ZrO2 (Fm-3m, cubic CaF2 type, congruent) by measurement -> melting point 2710 °C
K2CrCl4 by measurement -> melting point 481 °C
NO2Cl (solid) by measurement -> melting point -145 °C
NaAlSiO4 (carnegieite, probably congruent) by measurement -> melting point 1530 °C
SrTb2S4 (orthorhombic) by measurement -> melting point 1860 °C
KAlSi2O6 (α) by measurement -> melting point 1690 °C
NH2OH (orthorhombic) by measurement -> melting point 34 °C
Pd by measurement -> melting point 1550 °C